Reported measurements

| formula | unit cell, lab-measured |
|---|---|
| C60 (powder, sample with fewer stacking defects) | a = 14.167 Å |